Values from experiment

## EuS (Fm-3m, cubic)
Lab-measured results
static permittivity: 11.1

## BeO (film, anodic passive film on the metal)
Lab-measured results
static permittivity: 6.8

## MgAl2O4 (Fd-3m, ceramic, spinel, at 1 MHz)
Lab-measured results
static permittivity: 8.2

## ZnO (film, hexagonal, clamped, along c)
Lab-measured results
static permittivity: 8.8